composition, source, Néel temperature [K]
FeOOH (γ), experimental, 73
FeSn2, experimental, 378
HoPd2Si2, experimental, 21
UPt3 (approximate; small-moment order seen by neutrons but not by muon spin rotation), experimental, 6
"SrFeO3 (perovskite, helical spin structure)", experimental, 134
Cu0.5Al0.5Cr2Se4, experimental, 6
"Mg0.8Fe0.2O (Fm-3m, rock salt)", experimental, 25
IrMn3, experimental, 690